Measured properties

According to lab measurements, Ag (film, film on glass) has a work function of 4.3 eV.

According to lab measurements, Si ((111) face, cleaved 2x1 surface) has a work function of 4.8 eV.

According to lab measurements, Ni (fcc) has a work function of 5.2 eV.

According to lab measurements, Ge (diamond) has a work function of 4.8 eV.

In the laboratory, Zr (polycrystal) shows a work function of 4.2 eV.

In the laboratory, ThB6 (film, from Richardson plot, thick coating) shows a work function of 2.9 eV.

In the laboratory, Cs (Im-3m, (111) face, bcc) shows a work function of 1.9 eV.

According to lab measurements, Ta ((111) face, bcc) has a work function of 4 eV.